Experimental results

Experiments find that TiBr3 (298 K) has a heat capacity of 102 J/(mol K).
Experiment gives Ni (298 K) a heat capacity of 27 J/(mol K).